Reported measurements

As measured, NiFe1.75Al0.25O4 (Fd-3m, spinel, quenched from 1623 K, 0 K) is found to have a saturation moment per atom of 0.227 μB. Dy (α', ferromagnetic moment at about 0 K) was studied experimentally, and its saturation moment per atom equals 10.33 μB. CoPt (tetragonal, low temperature) was studied experimentally, and its saturation moment per atom equals 1.18 μB. Co (saturation moment) was studied experimentally, and its saturation moment per atom equals 1.72 μB. As measured, NdIr2 (Fd-3m, cubic Laves) is found to have a saturation moment per atom of 0.49 μB. As measured, U3Bi4 (I-43d, Th3P4 type) is found to have a saturation moment per atom of 0.643 μB. As measured, Y3Sc0.9Fe4.1O12 (garnet, at 77 K, rises about 2% per tesla, 77 K) is found to have a saturation moment per atom of 0.273 μB. YNi2.9 was studied experimentally, and its saturation moment per atom equals 0.0349 μB. As measured, ZnMnF6 (4.2 K) is found to have a saturation moment per atom of 0.359 μB. Co2HfAl (at 4.2 or 5 K) was studied experimentally, and its saturation moment per atom equals 0.203 μB. MnFe2O4 was studied experimentally, and its saturation moment per atom equals 0.714 μB. As measured, Co2NbGa (Fm-3m, L2_1) is found to have a saturation moment per atom of 0.347 μB. As measured, Co2FeSi (Fm-3m, film, L2_1, 68 nm (110) film on Al2O3(11-20), 300 K) is found to have a saturation moment per atom of 1.2 μB. As measured, Ni0.9732W0.0268 (extrapolated to 0 K, 0 K) is found to have a saturation moment per atom of 0.45 μB. As measured, Sn0.95Co0.05O2 (film, dilute magnetic oxide film, printed per 3d dopant ion) is found to have a saturation moment per atom of 0.125 μB. Er5Si4 (maximum observed, may be below full saturation) was studied experimentally, and its saturation moment per atom equals 3.4 μB. As measured, Sr1.85Pr0.15FeMoO6 (I4/m, polycrystal, tetragonal double perovskite, 5 K) is found to have a saturation moment per atom of 0.275 μB. As measured, Fe3O4 (magnetite) is found to have a saturation moment per atom of 0.586 μB. As measured, Gd3Fe4.6Mn0.4O11.6F0.4 (Ia-3d, garnet) is found to have a saturation moment per atom of 0.755 μB. Tb3Fe5O12 (Ia-3d, garnet, saturation moment at 0 K, 0 K) was studied experimentally, and its saturation moment per atom equals 0.91 μB. RbNiF3 (6H hexagonal perovskite, 4.2 K) was studied experimentally, and its saturation moment per atom equals 0.152 μB. As measured, ErCo0.66Fe1.34 (Fd-3m, MgCu2 type) is found to have a saturation moment per atom of 1.55 μB. As measured, YCo3 (crystalline, average Co moment) is found to have a saturation moment per atom of 0.38 μB. As measured, Fe2.5Cr0.5Al0.5Si0.5 (spontaneous magnetisation at 300 K, 300 K) is found to have a saturation moment per atom of 0.675 μB. As measured, Fe (alpha) is found to have a saturation moment per atom of 2.22 μB. As measured, Co2MnAl (5 K) is found to have a saturation moment per atom of 0.99 μB. Mn3O4 was studied experimentally, and its saturation moment per atom equals 0.264 μB. Li0.5Fe0.9Cr1.6O4 (spinel, 0 K) was studied experimentally, and its saturation moment per atom equals 0.06 μB. Fe2TiAl (4.2 K) was studied experimentally, and its saturation moment per atom equals 0.0275 μB. YFe11Ti (I4/mmm, ThMn12 type, average per 3d transition metal atom) was studied experimentally, and its saturation moment per atom equals 1.52 μB. MgFe2O4 (Fd-3m, spinel, quenched from 850 C) was studied experimentally, and its saturation moment per atom equals 0.251 μB. Ba3Mg2Fe24O41 (Z-type hexagonal ferrite, 0 K) was studied experimentally, and its saturation moment per atom equals 0.343 μB.